Values from experiment

## ZrC (for C, 1623 to 2423 K)
Experimental results
activation energy of diffusion: 4.9088 eV

## GaAs (for Mg, 1198 to 1373 K)
Experimental results
activation energy of diffusion: 2.7 eV

## PdCu (Pm-3m, CsCl type, low hydrogen concentration, for H)
Experimental results
activation energy of diffusion: 0.035 eV

## Si (for Sb)
Experimental results
activation energy of diffusion: 3.9461 eV

## Si (intrinsic Si, doubly negative vacancy component, for P)
Experimental results
activation energy of diffusion: 4.37 eV

## Nb (Im-3m, bcc, for O)
Experimental results
activation energy of diffusion: 1.1669 eV

## Ti (Im-3m, β, below about 1200 C, for U)
Experimental results
activation energy of diffusion: 1.431 eV

## Si (intrinsic silicon, component via neutral vacancies, for P)
Experimental results
activation energy of diffusion: 3.66 eV

## CdTe (effective, at maximum Cd pressure, for Sn, 1020 to 1190 K)
Experimental results
activation energy of diffusion: 0.38 eV

## KCl (pure, self-diffusion, for Cl)
Experimental results
activation energy of diffusion: 2.24 eV

## Kr (solid, for Kr, 100 K)
Experimental results
activation energy of diffusion: 0.2081 eV

## GaAs (rapid thermal processing, epitaxial layer with SiO2 cap, for S, 1223 to 1323 K)
Experimental results
activation energy of diffusion: 2.2 eV

## NaF (for K, 853 to 1003 K)
Experimental results
activation energy of diffusion: 2 eV

## SnZn2O4 (for Sn)
Experimental results
activation energy of diffusion: 4.7 eV

## CdTe (Cd-saturated, for Te, 783 to 1203 K)
Experimental results
activation energy of diffusion: 1.42 eV

## Si (for As)
Experimental results
activation energy of diffusion: 4.3 eV

## CdS (interstitial, near 400 C, for Cu, 673 K)
Experimental results
activation energy of diffusion: 0.56 eV

## PbS (stoichiometric (n = p), sulfur vapour, for Pb, 773 to 1073 K)
Experimental results
activation energy of diffusion: 1.52 eV

## ZnO (for Ga)
Experimental results
activation energy of diffusion: 3.75 eV

## GaAs (low concentration limit, purest Mg, assumed distribution, for Mg)
Experimental results
activation energy of diffusion: 2.7 eV

## Ge (for As)
Experimental results
activation energy of diffusion: 2.4934 eV

## NaCl (for Ca, 703 to 1023 K)
Experimental results
activation energy of diffusion: 0.9 eV

## ZrClH0.5 (motion on O-site sublattice, low temperatures, for H)
Experimental results
activation energy of diffusion: 0.16 eV

## GaAs (concentration dependence not accounted for, for Zn)
Experimental results
activation energy of diffusion: 2.49 eV

## Ag (fcc, dilute limit, for H)
Experimental results
activation energy of diffusion: 0.35 eV

## Al (for Al, 423 to 473 K)
Experimental results
activation energy of diffusion: 1.31 eV

## BaO (for Ba, 1223 to 1373 K)
Experimental results
activation energy of diffusion: 2.81 eV

## PbSe (1e+18 carriers per cm³, for Pb)
Experimental results
activation energy of diffusion: 0.83 eV

## Cr2O3 (lattice diffusion, for Cr)
Experimental results
activation energy of diffusion: 6 eV

## Si (intrinsic Si, singly positive vacancy component, for Ga)
Experimental results
activation energy of diffusion: 3.92 eV

## TiC0.87 (for C, 2073 to 2373 K)
Experimental results
activation energy of diffusion: 4.6 eV

## UO2 (stoichiometric, self-diffusion, for O)
Experimental results
activation energy of diffusion: 2.6 eV